Measured properties

[experimental] Y2O3: heat capacity = 103 J/(mol K)
[experimental] Cu (commercially pure, approximate): heat capacity = 24 J/(mol K)